Experimental results

According to lab measurements, Au (fcc, heat of sublimation) has a cohesive energy of 385 kJ/mol.

In the laboratory, S (orthorhombic, atomisation enthalpy) shows a cohesive energy of 278 kJ/mol.

According to lab measurements, Os (enthalpy of atomization from standard state, 298 K) has a cohesive energy of 789 kJ/mol.

According to lab measurements, Er (enthalpy of sublimation) has a cohesive energy of 317.1 kJ/mol.

According to lab measurements, NH4Cl (solid, standard enthalpy of atomisation) has a cohesive energy of 1780 kJ/mol.

According to lab measurements, Rb (standard enthalpy of atomisation) has a cohesive energy of 80.9 kJ/mol.

According to lab measurements, Cr (standard enthalpy of atomisation) has a cohesive energy of 397 kJ/mol.

In the laboratory, Ti (heat of sublimation) shows a cohesive energy of 471 kJ/mol.

According to lab measurements, Fe has a cohesive energy of 415.5 kJ/mol.

According to lab measurements, Lu (P63/mmc, hcp) has a cohesive energy of 428 kJ/mol.

According to lab measurements, Na (enthalpy of atomisation at 298 K, from standard state, 298 K) has a cohesive energy of 108.16 kJ/mol.

In the laboratory, Dy (standard enthalpy of atomisation) shows a cohesive energy of 297 kJ/mol.

In the laboratory, Y (enthalpy of atomization at 298 K, 298 K) shows a cohesive energy of 423 kJ/mol.

In the laboratory, ZnSO4 (standard enthalpy of atomisation at 298 K, 298 K) shows a cohesive energy of 2389 kJ/mol.

According to lab measurements, Cu (enthalpy of atomisation at 25 C, 298 K) has a cohesive energy of 339 kJ/mol.

In the laboratory, Hf (enthalpy of formation of the monatomic gas at 298 K, 298.15 K) shows a cohesive energy of 619.2 kJ/mol.

According to lab measurements, Bi2O3 (enthalpy of atomisation at 298 K, 298.15 K) has a cohesive energy of 1735.6 kJ/mol.

According to lab measurements, Co (enthalpy of atomization) has a cohesive energy of 424.7 kJ/mol.

In the laboratory, Au (enthalpy of atomisation at 298.15 K, 298 K) shows a cohesive energy of 368 kJ/mol.

In the laboratory, K (heat of atomization) shows a cohesive energy of 83.2 kJ/mol.

In the laboratory, Ni (standard atomisation enthalpy at 298 K, 298.15 K) shows a cohesive energy of 425.14 kJ/mol.

According to lab measurements, Zn (heat of sublimation at 25 C, 298 K) has a cohesive energy of 131 kJ/mol.

In the laboratory, Li (standard enthalpy of vaporization to monatomic gas at 298 K, 298 K) shows a cohesive energy of 159 kJ/mol.

In the laboratory, W (sublimation energy) shows a cohesive energy of 859 kJ/mol.

In the laboratory, Ga (sublimation enthalpy) shows a cohesive energy of 272 kJ/mol.

According to lab measurements, Ga (atomization enthalpy of standard state, 298 K) has a cohesive energy of 273.6 kJ/mol.

In the laboratory, Fe (standard enthalpy of atomization, not 0 K) shows a cohesive energy of 416 kJ/mol.

According to lab measurements, Cs (energy of sublimation) has a cohesive energy of 78 kJ/mol.

In the laboratory, Sc (heat of atomization) shows a cohesive energy of 378 kJ/mol.

According to lab measurements, W (sublimation enthalpy) has a cohesive energy of 836 kJ/mol.

In the laboratory, Fe shows a cohesive energy of 406 kJ/mol.

In the laboratory, InSb (enthalpy of atomization) shows a cohesive energy of 523 kJ/mol.